Measurements on Cu0.9866Pt0.0134 (273 K) yield a Seebeck coefficient of -1.3 μV/K. By experiment, one obtains for Cr11Ge19 (300 K) a Seebeck coefficient of 32 μV/K. Measurements on Cs (223 K) yield a Seebeck coefficient of -0.1 μV/K. By experiment, one obtains for W2B5 a Seebeck coefficient of 3.2 μV/K. By experiment, one obtains for V (300 K) a Seebeck coefficient of 0.23 μV/K. By experiment, one obtains for CdSb (polycrystal, 2e+19 carriers per cm³, p-type, 1% Ag doped, carrier density at 90 K, 298 K) a Seebeck coefficient of 235 μV/K. By experiment, one obtains for Ta (older Pb reference scale, 150 K) a Seebeck coefficient of -0.8 μV/K. Measurements on ScAs (Fm-3m, n-type, carrier density 2-6e21 per cm3, 298 K) yield a Seebeck coefficient of -70 μV/K. Measurements on Co2MnSn (300 K) yield a Seebeck coefficient of -33 μV/K. By experiment, one obtains for Au (300 K) a Seebeck coefficient of 2.08 μV/K. Measurements on TiN0.87 yield a Seebeck coefficient of -6.8 μV/K. Measurements on Ca (100 K) yield a Seebeck coefficient of 1.05 μV/K. By experiment, one obtains for Cu3SnS4 (I-42m, film, 9.1e+20 carriers per cm³, tetragonal, p-type, 573 K) a Seebeck coefficient of 98 μV/K. Measurements on Rb (248 K) yield a Seebeck coefficient of -9.2 μV/K. By experiment, one obtains for Ir (773 K) a Seebeck coefficient of -1.3 μV/K. By experiment, one obtains for Zn (along c, 373 K) a Seebeck coefficient of 0.8 μV/K.